Measured properties

Experiment gives ErCoGa5 (P4/mmm, HoCoGa5 type) a unit cell of a = 4.18 Å, c = 6.76 Å.
Experiments find that LaRh (CrB type) has a unit cell of a = 3.99 Å.
Experiments find that Al0.5SbV0.5O4 (tetragonal) has a unit cell of a = 4.57 Å, c = 3.01 Å.
Experiments find that Cu3PS4 (enargite, 300 K) has a unit cell of a = 7.3 Å, b = 6.32 Å, c = 6.07 Å.
Experiment gives Dy3(BO3)2F3 (powder) a unit cell of a = 12.36 Å, b = 6.14 Å, c = 8.28 Å.
Experiment gives TiN (powder) a unit cell of a = 4.24 Å.
Experiment gives WS2 (trigonal prismatic coordination) a unit cell of a = 3.15 Å.
Experiments find that W2B (tetragonal) has a unit cell of c = 4.74 Å.
Experiment gives La0.22Gd0.02Co4Sb12 (Im-3, polycrystal, skutterudite) a unit cell of a = 9.07 Å.
Experiment gives Pb4Ag(PO4)3 (P63/m, powder, apatite-type) a unit cell of a = 9.77 Å, c = 7.21 Å.
Experiment gives TiS1.0Se1.0 a unit cell of a = 3.46 Å, c = 5.87 Å.
Experiment gives Sm3Fe24.0Cr5.0H4.2 (powder) a unit cell of a = 10.66 Å, b = 8.58 Å, c = 9.72 Å.
Experiments find that Fe5HO8(H2O)4 (ferrihydrite, hexagonal) has a unit cell of a = 5.08 Å, c = 9.4 Å.
Experiment gives FeAs2 (loellingite, 298 K) a unit cell of b = 5.99 Å.
Experiments find that MoZn6 (fcc) has a unit cell of a = 7.72 Å.
Experiments find that InTm3C (Pm-3m, cubic antiperovskite) has a unit cell of a = 4.8 Å.
Experiments find that HCl (Fm-3m, β, deuterated, DCl, 118.5 K) has a unit cell of a = 5.48 Å.
Experiment gives Pd2Al (Ni2Si type) a unit cell of a = 7.78 Å, b = 5.42 Å, c = 4.06 Å.
Experiments find that ZnO (P63mc, film, wurtzite, spray pyrolysis on glass at 350 C) has a unit cell of a = 3.24 Å, c = 5.2 Å.
Experiment gives Bi0.3Pb0.7Mn0.3Ti0.7O3 (tetragonal perovskite, at the tetragonal-cubic transition, 700 K) a unit cell of a = 3.94 Å, c = 3.98 Å.
Experiment gives TbMnO3 (orthorhombic, Pbnm setting) a unit cell of a = 5.3 Å, b = 5.83 Å, c = 7.4 Å.
Experiments find that SmMnO3 (orthorhombic, Pnma setting) has a unit cell of a = 5.86 Å, b = 7.48 Å, c = 5.36 Å.
Experiment gives WB (I41/amd, B_g (MoB type)) a unit cell of a = 3.1 Å, c = 16.96 Å.
Experiments find that P (α-white) has a unit cell of a = 18.51 Å.